{"formula": "Fe0.5Co0.5Si (P213, B20, helimagnetic ordering temperature)", "source": "lab-measured", "Néel temperature [K]": 36}